Experimental results

In the laboratory, TiS (298 K) shows a heat capacity of 11 cal/(mol K). According to lab measurements, K2Ni(SO4)2(H2O)6 (289 to 319 K) has a heat capacity of 107 cal/(mol K). In the laboratory, SrSiO3 (298 K) shows a heat capacity of 21 cal/(mol K). In the laboratory, KHF2 (298 K) shows a heat capacity of 18 cal/(mol K). In the laboratory, H3PO4 (298 K) shows a heat capacity of 25 cal/(mol K). According to lab measurements, La (dhcp, 298 K) has a heat capacity of 6.5 cal/(mol K). In the laboratory, Si (Fd-3m, diamond, 300 K) shows a heat capacity of 4.8 cal/(mol K). In the laboratory, Dy shows a heat capacity of 6.6 cal/(mol K). In the laboratory, ZrBr4 (298 K) shows a heat capacity of 30 cal/(mol K). According to lab measurements, CeC2 (293 K) has a heat capacity of 15 cal/(mol K). According to lab measurements, CrN has a heat capacity of 13 cal/(mol K). In the laboratory, Se (metallic, α, 298 K) shows a heat capacity of 6.1 cal/(mol K). According to lab measurements, LaI3 (298 K) has a heat capacity of 24 cal/(mol K). In the laboratory, KBO2 (298 K) shows a heat capacity of 16 cal/(mol K). According to lab measurements, MgCl2 (298.15 K) has a heat capacity of 17 cal/(mol K). According to lab measurements, HgCl2 (298 K) has a heat capacity of 18 cal/(mol K).